Reported measurements

Task: give the experimental result for BaTiO3 (tetragonal (point group 4mm), along c).
Answer: refractive index 2.365

Task: give the experimental result for ZnO (film, at 550 nm, crystalline film, substrate 30 C).
Answer: refractive index 2.1